formula & method & defect level above the valence band [eV] \\
\hline
GaAs (shallow acceptor, C on As site, for C) & experiment & 0.03 \\
GaAs (acceptor, neutral to singly ionized, substitutional metal site, for Cr) & experiment & 0.8 \\
GaAs (shallow acceptor, for Mg) & experiment & 0.03 \\
Ge (hole trap H1, tentative divacancy assignment, electron-irradiated n-type, emission activation energy, for divacancy) & experiment & 0.16 \\
CdTe (double acceptor, second charged state, for Ge-induced defect) & experiment & 0.62 \\
SiC (P63mc, 4H, acceptor, for Ga) & experiment & 0.27 \\
Ge (acceptor, dislocation-free high-purity material, for divacancy-hydrogen complex) & experiment & 0.072 \\
SiC (3C, acceptor, for Al) & experiment & 0.28 \\
CuIn0.95Ga0.05Se2 (film, near-conduction-band trap, attributed to divacancy, optical threshold, for Se-Cu divacancy) & experiment & 0.88 \\
CdTe (film, acceptor, V_Cd-Cl_Te, CdCl2 treated without Cu, polycrystalline film in cell, for Cd vacancy-Cl complex (A-center)) & experiment & 0.16 \\
Ge (for Zn) & experiment & 0.033 \\
Si (donor, V is vanadium, for Au-V pair) & experiment & 0.42 \\
C (diamond, acceptor, substitutional, ionisation energy, for B) & experiment & 0.37 \\
SiC (6H, acceptor, heavily doped, Al concentration 1e21 cm-3, for Al) & experiment & 0.1 \\
InP (F-43m, acceptor, for Hg) & experiment & 0.098 \\
AgGaS2 (I-42d, acceptor, Ni3+, optical ionization energy, for Ni, 20 to 300 K) & experiment & 1.3 \\
SiC (P63mc, 4H, acceptor, for Al) & experiment & 0.2 \\
Si (donor (0/+), interstitial, for V) & experiment & 0.72 \\
SiC (F-43m, 3C, H1 centre, neutron irradiated, tentative assignment, for Si antisite) & experiment & 0.18 \\
Ge (acceptor, upper level of double acceptor, quenched-in, originally intrinsic sample, for vacancy) & experiment & 0.2 \\
SiC (4H, acceptor, listed for quasi-cubic site, for B) & experiment & 0.63 \\
Si (+/0 transition, 3 MeV proton irradiated, for divacancy) & experiment & 0.17 \\
GaP (acceptor, for Cu, 300 to 450 K) & experiment & 0.66 \\
Si (interstitial, for Fe) & experiment & 0.38 \\